Ag1.6Mo6.4S8 (Chevrel) | experimental | superconducting temperature 9.1 K
NbTaTiZrSiV | experimental | superconducting temperature 4.29 K
Nb (bcc) | experimental | superconducting temperature 9.1 K
Mo0.5Re0.5 | experimental | superconducting temperature 12.6 K
Bi2Sr2CaCu2O8 (Bi2212, overdoped) | experimental | superconducting temperature 82 K
Nb (polycrystal, drawn wire) | experimental | superconducting temperature 9.5 K
W2C (half of normal resistance lost) | experimental | superconducting temperature 3 K
YBa2Cu3O7 (ceramic, oxygen content given as 7-x) | experimental | superconducting temperature 95 K